{"formula": "RbCrF3 (fitted 60-570 K)", "source": "experimental", "Curie-Weiss temperature [K]": 0}
{"formula": "NiCl2(H2O)6 (Curie-Weiss fit 13.8-20.4 K, along b)", "source": "experimental", "Curie-Weiss temperature [K]": -8.37}
{"formula": "Ag2NiInF7", "source": "experimental", "Curie-Weiss temperature [K]": -39}
{"formula": "LaCrO3 (orthorhombic distorted perovskite)", "source": "experimental", "Curie-Weiss temperature [K]": -430}
{"formula": "GdAg (Pm-3m, CsCl type)", "source": "experimental", "Curie-Weiss temperature [K]": -84}
{"formula": "Ni2MnAl (B2/L2_1, slow-cooled)", "source": "experimental", "Curie-Weiss temperature [K]": 240}
{"formula": "UCo2Si2 (I4/mmm, ThCr2Si2 type)", "source": "experimental", "Curie-Weiss temperature [K]": -285}
{"formula": "HoH3", "source": "experimental", "Curie-Weiss temperature [K]": -8}
{"formula": "MnB", "source": "experimental", "Curie-Weiss temperature [K]": 575}
{"formula": "CuGaMnO4 (spinel)", "source": "experimental", "Curie-Weiss temperature [K]": -63}
{"formula": "MnAs (P63/mmc, NiAs type)", "source": "experimental", "Curie-Weiss temperature [K]": 283}
{"formula": "Sn0.9Mn0.1Te (Fm-3m, 1e+21 carriers per cm³, NaCl type, p-type, Sn-rich solid solution)", "source": "experimental", "Curie-Weiss temperature [K]": 16}
{"formula": "TbFe4Al8 (I4/mmm, ThMn12 type)", "source": "experimental", "Curie-Weiss temperature [K]": -105}
{"formula": "TbCo2B2C (along a)", "source": "experimental", "Curie-Weiss temperature [K]": 14.4}
{"formula": "CrSCl0.33Br0.67 (along b)", "source": "experimental", "Curie-Weiss temperature [K]": 177}
{"formula": "NdRu4Sb12 (Im-3, filled skutterudite, low-temperature Curie-Weiss fit)", "source": "experimental", "Curie-Weiss temperature [K]": 1.3}
{"formula": "Co", "source": "experimental", "Curie-Weiss temperature [K]": 1430}
{"formula": "Cd0.6Mn2.4O4", "source": "experimental", "Curie-Weiss temperature [K]": -540}
{"formula": "Co (crystalline, approximate, extrapolated from paramagnetic state)", "source": "experimental", "Curie-Weiss temperature [K]": 1413}
{"formula": "CePt2 (Fd-3m, MgCu2 type)", "source": "experimental", "Curie-Weiss temperature [K]": 5}
{"formula": "Au0.951Fe0.049 (quenched spin-glass alloy, Curie-Weiss fit just above T0)", "source": "experimental", "Curie-Weiss temperature [K]": 1.5}
{"formula": "DyAl3", "source": "experimental", "Curie-Weiss temperature [K]": -51}
{"formula": "CsMn0.65Ni0.35F3", "source": "experimental", "Curie-Weiss temperature [K]": -50}
{"formula": "Zn0.999981Mn0.000019 (polycrystal, 19 ppm Mn, annealed up to 400 C, fit 2.7-25 K)", "source": "experimental", "Curie-Weiss temperature [K]": -6}